Experimental results

[experimental] CaCO3 (3p, C1s at 285.0 eV, for Ca): core-level binding energy = 25 eV
[experimental] As2Se3 (3d, for As): core-level binding energy = 43 eV
[experimental] Bi2WO6 (powder, orthorhombic Aurivillius, 1s, lattice oxygen, C-doped sample calcined at 500 C, for O): core-level binding energy = 529.69 eV
[experimental] YBa2Cu3O7 (orthorhombic, 3d5/2, for Ba): core-level binding energy = 778 eV
[experimental] In2O3 (O 1s, referenced to adventitious C 1s at 284.6 eV, for O): core-level binding energy = 530.1 eV
[experimental] V2O5 (film, 2p3/2, for V): core-level binding energy = 516.9 eV
[experimental] Au (4f7/2, calibration reference value, for Au): core-level binding energy = 83.8 eV
[experimental] CsBr (4p1/2, for Cs): core-level binding energy = 169.7 eV